Laboratory data

composition	electron mobility (experimental) [cm²/(V s)]
ZnS (hexagonal, approximate, range 110-140, some samples chlorine-doped, Hall, 300 K)	120
InSb (approximate value)	60000
InSb0.97Te0.03 (F-43m, zinc blende, n-type, degenerate, Hall)	1500
Ga0.47In0.53As (film, 2.5e+15 carriers per cm³, nominally undoped n-type MOCVD epilayer on InP, nearly lattice-matched, Hall, 300 K)	11900
PbSe (300 K)	1020
ZnSe	580
GaAs (2.1e+16 carriers per cm³, n-type, Bridgman-grown, mainly silicon contaminated, 78 K)	7460
GaAs (n-type, Si-contaminated, not high purity, 300 K)	3290
Li	19
GaAs (3.7e+17 carriers per cm³, n-type, Bridgman-grown, mainly silicon contaminated, 300 K)	3790
Bi1.04Cu1.05Se0.99I0.01O (2.4e+18 carriers per cm³, n-type at this temperature, mixed conduction, Hall, 573 K)	3.31
InAs (F-43m, zincblende, high purity, 300 K)	22600
Te (298 K)	1100
InAs (F-43m, cubic ZnS, light-mass electrons, 300 K)	33000
AlSb (F-43m, zincblende, 300 K)	180
AgInS2 (I-42d, 4e+15 carriers per cm³, chalcopyrite, n-type, annealed under minimum S or Se pressure, 298 K)	150
SrTiO3 (n-type doped, approximate)	6
Si (Fd-3m, diamond, typical moderately doped material, 300 K)	1500
SiC (R3m, 15R, n-type, N-doped 6e16 cm-3, 298 K)	500
Si (lightly doped, 300 K)	1450
FeTe2 (Pnnm, orthorhombic)	1
Si (1e+17 carriers per cm³, n-type, donor-doped 1e17 cm-3, read from graph, drift, 400 K)	420
GaAs (6e+17 carriers per cm³, epitaxial, n-type, Se, Te or Sn doped, 300 K)	4000
SiC (P63mc, 4H, n-type, N-doped about 1e17 cm-3, maximum value, Hall, 100 K)	1000
AlAs (zincblende, 300 K)	280
Mg2Sn0.749Ge0.176Si0.06Sb0.015 (polycrystal, 1.9e+20 carriers per cm³, n-type, Sb-doped, hot-pressed, Hall)	68.2
GaAs (bulk, 300 K)	8800
ZnO (film, 1.4e+21 carriers per cm³, heavily Ga-doped, 1.7-6.1%, Hall)	35.9
CuGaSe2 (I-42d, chalcopyrite)	24
AlN (P63mc, wurtzite, 298 K)	200
InAs0.09Sb0.91 (polycrystal, 6.5e+16 carriers per cm³, macrocrystalline, zone refined, 300 K)	47400
In2O3 (film, 5e+20 carriers per cm³, Sn-doped (ITO), spray deposited, Hall)	30